Reported measurements

Ta (Im-3m, bcc, dilute H, below 200 K, for H) by measurement -> activation energy of diffusion 40 meV
LaNi4CuH4.7 (for H) by measurement -> activation energy of diffusion 220 meV
Nb (dilute hydrogen limit, above 250 K, for H) by measurement -> activation energy of diffusion 108 meV
V (for H) by measurement -> activation energy of diffusion 40 meV